- Cu (99.9% pure, 373 K): thermal conductivity (experimental) 380 W/(m K)
- Ag (solid at melting point, 1235 K): thermal conductivity (experimental) 363 W/(m K)
- UO2 (1273 K): thermal conductivity (experimental) 2.8 W/(m K)
- Tb (total, at twice the Debye temperature): thermal conductivity (experimental) 12 W/(m K)
- Ni (Fm-3m, fcc, 573 K): thermal conductivity (experimental) 64 W/(m K)
- Fe (Armco iron, 99.92% pure, 473 K): thermal conductivity (experimental) 63 W/(m K)
- BeO (1200 K): thermal conductivity (experimental) 33 W/(m K)
- Al (573 K): thermal conductivity (experimental) 230 W/(m K)
- Ti (commercial purity): thermal conductivity (experimental) 16 W/(m K)
- Al: thermal conductivity (experimental) 234 W/(m K)
- Ti (polycrystal, commercially pure, ASTM grade 2, max 0.25 wt% O, 298 K): thermal conductivity (experimental) 22 W/(m K)
- In (solid at the melting point): thermal conductivity (experimental) 76 W/(m K)
- HfC (ceramic): thermal conductivity (experimental) 16 W/(m K)
- Li (293 K): thermal conductivity (experimental) 79 W/(m K)
- Ag (Fm-3m, fcc, 273 K): thermal conductivity (experimental) 419 W/(m K)
- BeO (ceramic, corrected to zero porosity, 1473 K): thermal conductivity (experimental) 17 W/(m K)